Experimental results

Q: What transverse speed of sound has been measured for TeO2 (paratellurite, shear polarised along [-110], along [110])?
A: 0.62 km/s.

Q: What transverse speed of sound has been measured for MnO (Fm-3m, rock salt, Hill average of single-crystal constants, 303 K)?
A: 3.581 km/s.